- CdSiP2 (I-42d, chalcopyrite, pseudodirect gap, absorption): pressure slope of the gap (measured) -7 meV/GPa
- NaBr (Fm-3m, NaCl structure, from exciton energy shift): pressure slope of the gap (measured) 138 meV/GPa
- Ge (indirect gap, valence Gamma to conduction L): pressure slope of the gap (measured) 50 meV/GPa
- GaAs (linear term, direct gap): pressure slope of the gap (measured) 126 meV/GPa